In the laboratory, CdF2 shows a melting point of 1370 K. According to lab measurements, EuO has a melting point of 2131 K. According to lab measurements, BaCl2 (Fm-3m, fluorite) has a melting point of 1233 K. In the laboratory, CdKP3O9 shows a melting point of 1021 K. According to lab measurements, AlCl3 (under own vapour pressure, sublimes at 454.3 K at 1 atm) has a melting point of 465.7 K. In the laboratory, Nd (Im-3m, β, bcc) shows a melting point of 1291 K. In the laboratory, Ne (solid, triple point) shows a melting point of 24.556 K. In the laboratory, VN shows a melting point of 2320 K. In the laboratory, Cu2SiS3 shows a melting point of 1150 K. According to lab measurements, Pd (99.5% commercial purity) has a melting point of 1828 K. In the laboratory, CdTe (congruent melting, at 1034 mmHg vapor pressure) shows a melting point of 1365 K. According to lab measurements, BeO has a melting point of 2794 K. According to lab measurements, Po (trigonal) has a melting point of 527 K. In the laboratory, SrO shows a melting point of 2930 K. According to lab measurements, H2O (ice, ice point) has a melting point of 273.15 K. In the laboratory, H2O (ice, air-saturated water) shows a melting point of 273.15 K.